Measured properties

formula & method & elastic constant C25 [GPa] \\
\hline
SiO2 (coesite) & experiment & 3 \\
NaAlSi3O8 (low albite, x2 parallel to b, x1 perpendicular to b and c) & experiment & -7.7 \\